In the laboratory, CdGa2S4 (I-4, defect chalcopyrite, E parallel c, polarized optical absorption, along c) shows a smallest direct gap of 3.25 eV. According to lab measurements, ZnSiP2 (to Gamma7c band; pseudodirect gaps lie lower, electroreflectance, 298 K) has a smallest direct gap of 2.96 eV. According to lab measurements, SrS (Fm-3m, NaCl type, direct gap at X point, 2 K) has a smallest direct gap of 4.83 eV. In the laboratory, ZnIn2Se4 shows a smallest direct gap of 2.0 eV. According to lab measurements, CdGa2Se4 (I-4, photoconductivity) has a smallest direct gap of 2.5 eV. In the laboratory, Mo0.8W0.2Se2 (A exciton transition energy, exciton binding not added, piezoreflectance, 300 K) shows a smallest direct gap of 1.55 eV. In the laboratory, Si (at Γ point, 4.2 K) shows a smallest direct gap of 3.4 eV. According to lab measurements, GaP (F-43m, zincblende, 0 K) has a smallest direct gap of 2.8 eV. In the laboratory, GaSe (direct, at zone centre, n=1 exciton energy plus binding energy, excitonic reflection spectrum, 10 K) shows a smallest direct gap of 2.13 eV. In the laboratory, CdGa2S4 (I-4, optical absorption) shows a smallest direct gap of 3.44 eV. According to lab measurements, BaSnO3 (onset of direct absorption, approximate, ellipsometry) has a smallest direct gap of 3.5 eV. According to lab measurements, Al0.53In0.47P (film, disordered alloy, on GaAs, photoreflectance, 12 K) has a smallest direct gap of 2.71 eV. According to lab measurements, AlAs (zincblende) has a smallest direct gap of 3.13 eV. According to lab measurements, GaP (Γ-valley transition) has a smallest direct gap of 2.9 eV. According to lab measurements, AlSb (298 K) has a smallest direct gap of 2.21 eV. In the laboratory, Ca0.625Bi0.25MoO4 (ceramic, diffuse reflectance Tauc plot) shows a smallest direct gap of 3.07 eV. In the laboratory, FeSi2 (approximate, vertical transition) shows a smallest direct gap of 0.85 eV. In the laboratory, AlAs (cubic, at Γ point, 4.2 K) shows a smallest direct gap of 3.0 eV. In the laboratory, ZnSiAs2 (I-42d, chalcopyrite, A transition, pseudodirect material, 300 K) shows a smallest direct gap of 2.13 eV. According to lab measurements, AlSb (F-43m, zincblende) has a smallest direct gap of 2.22 eV. In the laboratory, GaP shows a smallest direct gap of 2.78 eV. In the laboratory, ZnSiAs2 (298 K) shows a smallest direct gap of 2.13 eV. In the laboratory, Si (Fd-3m, diamond, at zone centre, 298 K) shows a smallest direct gap of 3.4 eV. In the laboratory, AgAsS2 (photoconductivity spectral maximum, 293 K) shows a smallest direct gap of 2.14 eV. In the laboratory, AlAs (F-43m, zincblende, 300 K) shows a smallest direct gap of 2.9 eV. According to lab measurements, BaSnO3 (Pm-3m, film, cubic perovskite, heteroepitaxial) has a smallest direct gap of 3.56 eV. In the laboratory, AlAs (excitonic gap, photoluminescence, 300 K) shows a smallest direct gap of 3.03 eV. In the laboratory, CdGaInS4 (optical absorption edge, 77 K) shows a smallest direct gap of 2.85 eV. According to lab measurements, ZnGeP2 (thermoreflectance, 120 K) has a smallest direct gap of 2.46 eV. In the laboratory, Fe2O3 (R-3c, corundum, photoelectrolysis quantum efficiency) shows a smallest direct gap of 2.58 eV. According to lab measurements, BaTiO3 (tetragonal, from k^2 extrapolation, optical absorption edge, 298 K) has a smallest direct gap of 3.05 eV. According to lab measurements, GaP0.6As0.4 (polycrystal, 1e+17 carriers per cm³, electroreflectance, 300 K) has a smallest direct gap of 2.16 eV.